Measured properties

## NH4Cl (solid, 298 K)
Experimental results
heat capacity: 21 cal/(mol K)